In the laboratory, InP (film, electron trap, tentative assignment, possibly involving Fe or Mn, thermal activation energy, for phosphorus vacancy-defect complex) shows a defect level below the conduction band of 0.43 eV. In the laboratory, Si (Fd-3m, diamond, donor, for Bi, 300 K) shows a defect level below the conduction band of 0.069 eV. In the laboratory, Ge (approximate, n-type, electron-irradiated, for Frenkel pair) shows a defect level below the conduction band of 0.14 eV. According to lab measurements, KF (thermal ionization energy of F' centre, from thermal lifetime, for F' centre (anion vacancy with two electrons)) has a defect level below the conduction band of 0.77 eV.